Values from experiment

## CdSe (P63mc, wurtzite)
Lab-measured results
piezoelectric coefficient e15: -0.14 C/m²